Measured properties

Sn (for Sn, along c, 433 to 501 K) | experimental | activation energy of diffusion 107.2 kJ/mol
Ag (for Zn, 970 to 1225 K) | experimental | activation energy of diffusion 174.6 kJ/mol
U (for Au, 1058 to 1280 K) | experimental | activation energy of diffusion 127.3 kJ/mol
Ti (polycrystal, β, second (low-Q) term of two-exponential fit, for P, 1218 to 1873 K) | experimental | activation energy of diffusion 100.9 kJ/mol
P (α, self-diffusion, plastic crystal, for P) | experimental | activation energy of diffusion 114 kJ/mol
Ca0.15Zr0.85O1.85 (for O) | experimental | activation energy of diffusion 138.3 kJ/mol
Cu (for Nb, 1080 to 1179 K) | experimental | activation energy of diffusion 251 kJ/mol
ZrO2 (for Zr) | experimental | activation energy of diffusion 309.4 kJ/mol